Reported measurements

According to lab measurements, Al4.78Si1.22O9.61 (mullite, along a, 1273 to 1673 K) has a linear thermal expansion coefficient of 6.2 10⁻⁶/K.

According to lab measurements, Y2W3O12 (film, orthorhombic, polycrystalline film on quartz substrate, along b, 373 to 873 K) has a linear thermal expansion coefficient of -4.99 10⁻⁶/K.

In the laboratory, Ru (along c, 200 K) shows a linear thermal expansion coefficient of 7 10⁻⁶/K.

In the laboratory, LaSn3 (200 K) shows a linear thermal expansion coefficient of 16.3 10⁻⁶/K.

In the laboratory, Cu (thermocouple wire, >99.5% Cu, 293 to 873 K) shows a linear thermal expansion coefficient of 18 10⁻⁶/K.

According to lab measurements, MgAl2O4 (spinel, 1073 K) has a linear thermal expansion coefficient of 9 10⁻⁶/K.

In the laboratory, Ti (along c, 301 to 428 K) shows a linear thermal expansion coefficient of 5.6 10⁻⁶/K.

According to lab measurements, Mg (P63/mmc, hcp, along c, 280 K) has a linear thermal expansion coefficient of 26.8 10⁻⁶/K.

In the laboratory, Tb (average over crystal axes, 800 K) shows a linear thermal expansion coefficient of 11.1 10⁻⁶/K.

In the laboratory, LiF (263 K) shows a linear thermal expansion coefficient of 31.4 10⁻⁶/K.

In the laboratory, Pr (α, along c, 298 K) shows a linear thermal expansion coefficient of 11.2 10⁻⁶/K.

According to lab measurements, AlN (P63mc, ceramic, wurtzite, translucent, >99.5% purity, 298 to 673 K) has a linear thermal expansion coefficient of 4.4 10⁻⁶/K.